MgBe13 by measurement -> density 1.788 g/cm³
RbI (Fm-3m, rock salt, 300 K) by measurement -> density 3.549 g/cm³
Sn (tetragonal) by measurement -> density 7.31 g/cm³
BaAl2Si2O8 (monoclinic celsian, 298 K) by measurement -> density 3.39 g/cm³
PI3 (194 K) by measurement -> density 4.294 g/cm³
UAl2Cu (I4/mmm, TiAl3 type) by measurement -> density 9.08 g/cm³
Pt (initial density of shock-wave samples) by measurement -> density 21.445 g/cm³
Th4S7 by measurement -> density 7.65 g/cm³
AlOOH (δ) by measurement -> density 3.533 g/cm³
Mo (wire, 298 K) by measurement -> density 10.3 g/cm³
KCl (sylvite, specific gravity of mineral) by measurement -> density 1.99 g/cm³
Na2Cu(CO3)2(H2O)3 (P21/c, chalconatronite, measured specific gravity) by measurement -> density 2.27 g/cm³
CuI (F-43m, zincblende, 300 K) by measurement -> density 5.686 g/cm³
FeCr2O4 (Fd-3m, spinel) by measurement -> density 4.97 g/cm³
Pd10As4Bi (palladobismutharsenide, orthorhombic) by measurement -> density 10.86 g/cm³
Cu2ZnSiS4 (orthorhombic, calculated from X-ray cell) by measurement -> density 3.964 g/cm³